Task: give the experimental result for Si (acceptor, ion-implanted indium, for In).
Answer: defect level above the valence band 160 meV

Q: What defect level above the valence band has been measured for Si (shallow acceptor, substitutional site, approximate value, for Al)?
A: 70 meV.

Task: give the experimental result for GaAs (acceptor, one of three levels, for Cu).
Answer: defect level above the valence band 140 meV

Task: give the experimental result for Ga0.47In0.53As (film, acceptor, for C, 2 K).
Answer: defect level above the valence band 13 meV

Q: What defect level above the valence band has been measured for GaAs (film, acceptor, Mn on Ga site, approximate value, MBE layer, for Mn)?
A: 110 meV.

Task: give the experimental result for Si (shallow acceptor, for Ga).
Answer: defect level above the valence band 72 meV

Task: give the experimental result for In0.53Ga0.47As (acceptor, for Mn).
Answer: defect level above the valence band 52.3 meV

Q: What defect level above the valence band has been measured for SiC (F-43m, 3C, acceptor, approximate value, for Al)?
A: 200 meV.

Q: What defect level above the valence band has been measured for ZnO (acceptor, on Zn site, for Ag)?
A: 200 meV.

Task: give the experimental result for GaP (acceptor, P site, low concentration, for Si).
Answer: defect level above the valence band 210 meV

Q: What defect level above the valence band has been measured for CdTe (acceptor, A center, In on Cd site, for Cd vacancy-In complex)?
A: 142 meV.

Task: give the experimental result for GaN (acceptor, approximate, for Mg).
Answer: defect level above the valence band 208 meV

Q: What defect level above the valence band has been measured for Ge (double acceptor, assignment to Cu-Li not definitive, for Cu-Li complex)?
A: 270 meV.

Task: give the experimental result for Ge (acceptor, ground state, for B).
Answer: defect level above the valence band 10.8 meV

Task: give the experimental result for Ge (acceptor, substitutional, for In).
Answer: defect level above the valence band 11.2 meV

Task: give the experimental result for Al0.2Ga0.8As (film, hole trap, apparent thermal activation energy, LPE layer, for Cu).
Answer: defect level above the valence band 520 meV

Q: What defect level above the valence band has been measured for Ge (acceptor, for Tl)?
A: 13.1 meV.

Q: What defect level above the valence band has been measured for GaAs (double acceptor, second level, B on As site, for B)?
A: 203 meV.

Q: What defect level above the valence band has been measured for GaN (P63mc, film, wurtzite, acceptor, thermal ionization energy, for Mg)?
A: 150 meV.

Task: give the experimental result for ZnO (film, acceptor, deeper of two in As-doped film, for As).
Answer: defect level above the valence band 164 meV

Q: What defect level above the valence band has been measured for GaAs (acceptor on Ga site, for Be)?
A: 28 meV.

Task: give the experimental result for In0.53Ga0.47As (acceptor, for Hg).
Answer: defect level above the valence band 68 meV

Q: What defect level above the valence band has been measured for InN (film, acceptor, Mg below 1e18 cm-3, for Mg)?
A: 61 meV.

Task: give the experimental result for Al0.7Ga0.3As (film, acceptor, MBE-grown, p-type doped, for Be).
Answer: defect level above the valence band 41 meV

Task: give the experimental result for GaN (acceptor, for Be).
Answer: defect level above the valence band 150 meV

Task: give the experimental result for GaAs (film, HB4 hole trap, apparent activation energy with T^2 correction, MOVPE, for Cu).
Answer: defect level above the valence band 370 meV

Task: give the experimental result for GaN (acceptor activation energy, for Ca).
Answer: defect level above the valence band 169 meV

Q: What defect level above the valence band has been measured for AlN (P63mc, wurtzite, acceptor, approximate, for Mg)?
A: 630 meV.

Q: What defect level above the valence band has been measured for GaAs (film, acceptor, apparent activation energy of hole emission, for Fe)?
A: 590 meV.

Q: What defect level above the valence band has been measured for CuInSe2 (acceptor, tentative assignment, air-annealed p-type, for Cu vacancy)?
A: 50 meV.

Q: What defect level above the valence band has been measured for ZnTe (acceptor, Zn site, for Li)?
A: 60.6 meV.

Task: give the experimental result for GaP (shallow acceptor, for C).
Answer: defect level above the valence band 54.5 meV